Laboratory data

composition	bulk modulus (measured) [GPa]
Bi2Sr2CaCu2O8 (Bi2212, Birch-Murnaghan fit to compression data)	68.6
BaSO4 (barite, isotropic polycrystalline average)	58.9
NaBH4 (tetragonal)	22.2
BaTiO3 (polycrystal, tetragonal, isotropic average from single-crystal data, 293 K)	177